Values from experiment

YCl3 by measurement -> melting point 709 °C
CsBa2Br5 (incongruent) by measurement -> melting point 642 °C
CaCN2 (hexagonal, sublimes above 1150 C) by measurement -> melting point 1300 °C
CaAl12O19 (incongruent) by measurement -> melting point 1860 °C
Y2O3 (approximate) by measurement -> melting point 2430 °C
Pa (β) by measurement -> melting point 1572 °C
Ba3Y4O9 by measurement -> melting point 2160 °C
Al2O3 (polycrystal, fibre, listed as melting or softening point) by measurement -> melting point 2045 °C
P4N4Cl8 (cyclic tetramer) by measurement -> melting point 123.5 °C
MoOCl4 by measurement -> melting point 105 °C
K2GdCl5 (incongruent) by measurement -> melting point 542 °C
MnAu by measurement -> melting point 1260 °C
K2WO4 by measurement -> melting point 921 °C
Tl2S by measurement -> melting point 457 °C
YAlO3 (Ti-doped) by measurement -> melting point 1875 °C
HgTe by measurement -> melting point 660 °C